Reported measurements

Experiment gives GaSe a band gap of 2.02 eV.
Experiments find that Bi2Se3 (rhombohedral) has a band gap of 0.3 eV.
Experiments find that Ag2Te (p-type sample, from transport analysis assuming acoustic phonon scattering (r = 0)) has a band gap of 0.03 eV.
Experiments find that Si3N4 (amorphous, film, LPCVD, contains 4-8 at.% H) has a band gap of 5.0 eV.
Experiments find that Mg2Sn (Fm-3m, CaF2 type) has a band gap of 0.3 eV.
Experiment gives UO2 (approximate value) a band gap of 1.87 eV.
Experiments find that I has a band gap of 1.25 eV.
Experiments find that GaN (relaxed (unstrained), low-temperature limit, 0 K) has a band gap of 3.5 eV.
Experiments find that MgO (bulk) has a band gap of 7.2 eV.
Experiment gives SrBi2Nb2O9 (orthorhombic) a band gap of 3.43 eV.
Experiment gives InAs (extrapolated to 0 K, optical measurements, 0 K) a band gap of 0.43 eV.
Experiment gives GaAs (low temperature (cryostat, 10 to 85 K), epitaxial side of AlAs/GaAs superlattice substrate, photoluminescence) a band gap of 1.52 eV.
Experiment gives P (fibrous red phosphorus) a band gap of 1.9 eV.
Experiments find that InSb (thermal gap, 298 K) has a band gap of 0.18 eV.
Experiment gives P (red, approximate) a band gap of 1.55 eV.
Experiments find that GaAs (approximate value) has a band gap of 1.42 eV.